Laboratory data

NH4H2PO4 (293 K) | lab-measured | piezoelectric coefficient d36 49.4 pC/N
KH2AsO4 (298 K) | lab-measured | piezoelectric coefficient d36 22 pC/N
RbH2AsO4 (tetragonal, 298 K) | lab-measured | piezoelectric coefficient d36 28.5 pC/N
NH4H2PO4 (298 K) | lab-measured | piezoelectric coefficient d36 -48.37 pC/N
KH2PO4 (300 K) | lab-measured | piezoelectric coefficient d36 21.7 pC/N
KH2PO4 (approximate value, 298 K) | lab-measured | piezoelectric coefficient d36 20 pC/N
KH2PO4 (sign convention uncertain, 243 K) | lab-measured | piezoelectric coefficient d36 29 pC/N
NH4H2PO4 (tetragonal paraelectric, 293 K) | lab-measured | piezoelectric coefficient d36 -48.37 pC/N
KH2PO4 (153 K) | lab-measured | piezoelectric coefficient d36 111 pC/N
KH2PO4 (298 K) | lab-measured | piezoelectric coefficient d36 17 pC/N
KH2PO4 | lab-measured | piezoelectric coefficient d36 23 pC/N